Values from experiment

When Na2CrO4(H2O)4 (at 589 nm, middle principal value) is measured, the refractive index is 1.447. Researchers measured CuSO4(H2O)5 (at 589 nm, chalcanthite) and found that its refractive index is 1.54. When CuSO4(H2O)5 (at 589 nm, triclinic, greatest principal value, 298 K) is measured, the refractive index is 1.5436. When LiIO3 (at 399.6 nm, along c) is measured, the refractive index is 1.7842. Researchers measured Be4Si2O7(OH)2 (Cmc21, at 589 nm, bertrandite, middle principal value) and found that its refractive index is 1.605. When BaF2 (at 3800 nm) is measured, the refractive index is 1.458. When NaB3O5(H2O)2 (at 589 nm, ameghinite, greatest principal value) is measured, the refractive index is 1.538. When KAlSiO4 (at 589 nm, kaliophyllite, in the basal plane) is measured, the refractive index is 1.532. Researchers measured CsCl (at 480.01 nm) and found that its refractive index is 1.651. Researchers measured Na (at 546 nm) and found that its refractive index is 0.05. Researchers measured SiC (at 589 nm, carborundum, in the basal plane) and found that its refractive index is 2.654. When SiO2 (at 589 nm, β-quartz, middle principal value) is measured, the refractive index is 1.533. Researchers measured H2KFe(PO4)2 (at 589 nm, greatest principal value) and found that its refractive index is 1.68. Researchers measured BaTiO3 (at 546 nm, ferroelectric perovskite, 4mm, in the basal plane) and found that its refractive index is 2.44. When PbO (P4/nmm, at 589 nm, litharge, least principal value) is measured, the refractive index is 2.535. Researchers measured PbF2 (Pnma, at 589 nm, PbCl2 type, greatest principal value) and found that its refractive index is 1.853. Researchers measured AsSe4 (amorphous, at 11000 nm) and found that its refractive index is 2.5657. When InP (at photon energy near the band gap, 300 K) is measured, the refractive index is 3.5. Researchers measured NaBePO4 (P21/c, at 589 nm, beryllonite, greatest principal value) and found that its refractive index is 1.561. Researchers measured Fe2(SO4)3(H2O)6 (at 589 nm, lausenite, artificial crystals, greatest principal value) and found that its refractive index is 1.657. Researchers measured KCl (wavelength not stated; infrared window material) and found that its refractive index is 1.49. Researchers measured BP (at 632.8 nm, 298 K) and found that its refractive index is 3. Researchers measured C (Fd-3m, at 656 nm, diamond, relative to air, 293 K) and found that its refractive index is 2.41. When MgCO3(H2O)3 (P21/c, at 589 nm, monoclinic, middle principal value) is measured, the refractive index is 1.501.